- Si (face-centered cubic): density (experimental) 2.33 g/cm³
- Fe12Sb12O32S2 (versiliaite, measured specific gravity): density (experimental) 5.12 g/cm³
- Ag3Pb4Bi11Se22 (monoclinic, calculated from X-ray cell): density (experimental) 7.738 g/cm³
- Rh2(SO4)3 (R-3): density (experimental) 3.94 g/cm³
- KCl (sylvite): density (experimental) 1.992 g/cm³
- Rb2CrO4 (298 K): density (experimental) 3.518 g/cm³
- Au (Fm-3m, fcc, cast, 293 K): density (experimental) 19.3 g/cm³
- In2Se3 (α, hexagonal): density (experimental) 5.67 g/cm³
- Ti (polycrystal, commercial purity, grade 1): density (experimental) 4.5 g/cm³
- CaAl2Si4O12(H2O)4 (laumontite): density (experimental) 2.27 g/cm³
- CsIO3 (298 K): density (experimental) 4.85 g/cm³
- Mg2B2O5 (P21/c, suanite, calculated from X-ray cell): density (experimental) 2.91 g/cm³
- AuSb2 (Pa-3, pyrite type): density (experimental) 9.89 g/cm³
- MnSiO3 (rhodonite, synthetic crystals grown from SiO2 and MnCl2 melt): density (experimental) 3.68 g/cm³
- Cu (commercial purity, from specific gravity): density (experimental) 8.91 g/cm³
- Fe3Al2(SiO4)3 (almandine (cubic garnet)): density (experimental) 4.318 g/cm³
- Fe3Al2(SiO4)3 (garnet): density (experimental) 4.32 g/cm³
- Na0.5Bi0.5TiO3 (R3m, rhombohedral perovskite, 298 K): density (experimental) 5.826 g/cm³
- Cr (bcc): density (experimental) 7.23 g/cm³
- CaSO4(H2O)2 (gypsum, natural mineral, given as specific gravity): density (experimental) 2.32 g/cm³
- GdH3 (hexagonal): density (experimental) 6.57 g/cm³
- Na2SO4(H2O)10 (mirabilite, 298 K): density (experimental) 1.49 g/cm³
- (NH4)12Cu2Si2Mo18O66(H2O)14 (P-1): density (experimental) 2.91 g/cm³
- Nd2S3 (type A): density (experimental) 5.36 g/cm³
- YAlO3 (didymium-doped, maker's value, given as specific gravity): density (experimental) 5.35 g/cm³
- Se (R-3, rhombohedral (Se6 rings)): density (experimental) 4.71 g/cm³
- Fe2O3 (hexagonal): density (experimental) 5.24 g/cm³
- In(OH)SO4(H2O)2 (P21/m): density (experimental) 3 g/cm³
- BaCl2: density (experimental) 3.885 g/cm³
- Ca3(PO4)2 (whitlockite): density (experimental) 3.1 g/cm³
- I (293 K): density (experimental) 4.932 g/cm³
- PbS (galena, approximate specific gravity): density (experimental) 7.4 g/cm³